Values from experiment

Cu (polycrystal, rolled) by measurement -> bulk modulus 140 GPa